Sc3FeC4 has no gap: it is a metal.

C6Li has a gap of 0 eV. It is a metal.